Values from experiment

Fe4N (γ', one of three Fe subspectra, for Fe) was studied experimentally, and its hyperfine field equals 219 kOe.
GdCu4Al8 (for Gd, 4.1 K) was studied experimentally, and its hyperfine field equals 166 kOe.
As measured, EuGe (for Eu, 4.2 K) is found to have a hyperfine field of 231 kOe.
As measured, Y3Fe5O12 (garnet, tetrahedral site, for Fe, 77 K) is found to have a hyperfine field of 468 kOe.
Ni (at dilute 57Fe impurity from 57Co-doped foil, for Fe, 77 K) was studied experimentally, and its hyperfine field equals 283 kOe.
LaFeO3 (supertransferred field at dilute Sn4+ impurity, 0 K value, for Sn) was studied experimentally, and its hyperfine field equals 256 kOe.
As measured, Fe0.99Au0.01 (dilute Au impurity in iron, for Au) is found to have a hyperfine field of 1280 kOe.
As measured, Fe3Al (smaller of two site fields, for Fe, 78 K) is found to have a hyperfine field of 220 kOe.
As measured, Yb2Fe14B (average over the Fe sites other than 8j2, for Fe, 298 K) is found to have a hyperfine field of 250 kOe.
As measured, Fe3B7O13Br (trigonal boracite, site B, for Fe, 17.5 K) is found to have a hyperfine field of 72 kOe.
EuTe (powder, zero applied field, for Te, 4.2 K) was studied experimentally, and its hyperfine field equals 73 kOe.
Ni0.1Fe2.9O4 (Fd-3m, polycrystal, spinel, B (octahedral) site, for Fe, 298 K) was studied experimentally, and its hyperfine field equals 458 kOe.
Fe3O4 (magnetite, low-temperature (below Verwey transition), tetrahedral Fe3+ site, for Fe, 78 K) was studied experimentally, and its hyperfine field equals 504 kOe.
CoF2 (internal field, antiferromagnetic state, near 0 K, for Co) was studied experimentally, and its hyperfine field equals 180 kOe.
Mn0.2Zn0.8Fe2O4 (B site, fitted pattern 4, in 50 kOe applied field, for Fe, 4.2 K) was studied experimentally, and its hyperfine field equals 446 kOe.
Fe2CrAl (polycrystal, B2, average of distribution, including paramagnetic part, for Fe, 40 K) was studied experimentally, and its hyperfine field equals 138 kOe.
As measured, NiFe1.5Cr0.5O4 (polycrystal, spinel, octahedral B site, average field, for Ni) is found to have a hyperfine field of 84 kOe.
As measured, Mn2Sn (approximate, field positive, for Sn) is found to have a hyperfine field of 200 kOe.
As measured, GdCo2 (approximate value, for Co) is found to have a hyperfine field of 61 kOe.
Fe3O4 (Fd-3m, spinel, B site Fe2.5+, for Fe, 298 K) was studied experimentally, and its hyperfine field equals 460 kOe.
As measured, Pr2Fe17 (weighted average over sites, for Fe, 85 K) is found to have a hyperfine field of 286 kOe.
Fe2O3 (film, hematite, laser-treated steel surface A2, for Fe, 298 K) was studied experimentally, and its hyperfine field equals 515 kOe.
As measured, Pr2Fe17 (18h6 site, for Fe, 85 K) is found to have a hyperfine field of 263 kOe.
As measured, Hf0.1Zr0.9Fe2 (for Hf) is found to have a hyperfine field of 200 kOe.